Measured properties

compound & method & saturation moment per atom [μB] \\
\hline
PbFe12O19 (M-type hexaferrite) & experiment & 0.58 \\
Fe2.75Cr0.25Al0.5Si0.5 (powder, total moment from refined site moments, 10 K) & experiment & 1.1 \\
Ho0.5Pr0.5Al2 (4.2 K) & experiment & 1.1 \\
Tm (observed saturation moment) & experiment & 7.1 \\
Tb3Fe28.0Cr1.0H4.2 (C2/m, powder, 4.2 K) & experiment & 0.69 \\
Fe4N (cubic) & experiment & 1.8 \\
Mg0.25Mn1.75Ge0.125Sn0.875O4 (Fd-3m, spinel, mean Mn valence 2.13) & experiment & 0.11 \\
Li0.5Fe2Ga0.5O4 (quenched from 1200 °C, 78 K) & experiment & 0.47 \\
Y2Fe17N2.4 (R-3m, Th2Zn17 type) & experiment & 1.8 \\
Y3Fe5O12 (cubic) & experiment & 0.25 \\
Pd3Fe (Fm-3m, polycrystal, fcc, atomically disordered, extrapolated to 0 K, 0 K) & experiment & 1.1 \\
GdN (Fm-3m, NaCl type, 0 K) & experiment & 3.3 \\
GdCl3 & experiment & 1.8 \\
ZnCMn3 (cubic perovskite, ferromagnetic cubic phase, extrapolated from 231 K) & experiment & 0.94 \\
NpB2 (P6/mmm, AlB2 type, approximate) & experiment & 0.1 \\
MnAs (saturation moment at 0 K, 0 K) & experiment & 1.7 \\
UCoGe & experiment & 0.01 \\
Ni3Mn (ordered, annealed 3 weeks at 470 C, extrapolated to infinite field and 0 K, 0 K) & experiment & 1 \\
UInPt (P-62m, polycrystal, Fe2P type, spontaneous moment, 4.2 K) & experiment & 0.083 \\
Mn4N (ε, 298 K) & experiment & 0.17 \\
La(Fe0.73Al0.27)13 (4.2 K) & experiment & 1.1 \\
Tb (saturation moment of metal) & experiment & 9.3 \\
(Fe0.9Ni0.1)4N (Pm-3m, powder, γ' perovskite-type, 80 K) & experiment & 1.7 \\
HoNi4B (at 6 T, 4.2 K) & experiment & 1.2 \\